Laboratory data

By experiment, one obtains for Mo5O14 (P4/mbm, tetragonal, average tetragonal cell due to twinning) a unit cell of a = 23 Å, c = 3.95 Å.